Reported measurements

KAlSiO4 (kalsilite) | measured | linear thermal expansion coefficient 15 10⁻⁶/K